Laboratory data

Measurements on Lu2Fe14C (powder, 300 K) yield a saturation magnetisation of 1.16 T.
By experiment, one obtains for Fe (99% Fe) a saturation magnetisation of 2.2 T.
By experiment, one obtains for Fe2O3 (powder, γ (maghemite), approximate, acicular submicron particles) a saturation magnetisation of 0.503 T.
By experiment, one obtains for CrO2 (film, epitaxial (100) film on TiO2(100), 10 K) a saturation magnetisation of 0.754 T.